Measured properties

Researchers measured La2Ni7 (P63/mmc, Ce2Ni7 type) and found that its unit cell is a = 5.065 Å, c = 24.71 Å.
When LaF3 (P-3c1, tysonite type) is measured, the unit cell is c = 7.351 Å.
When Ni(OH)1.5Cl0.5 (CdI2 type) is measured, the unit cell is a = 3.19 Å.
When Ba0.20Sr0.80RuO3 (orthorhombic perovskite) is measured, the unit cell is a = 5.56 Å, b = 5.59 Å, c = 7.88 Å.